Measured properties

| compound | resistivity [μΩ cm], lab-measured |
|---|---|
| As (293 K) | 33 |